Reported measurements

W2Zr (Fd-3m, C15) | measured | superconducting temperature 2.16 K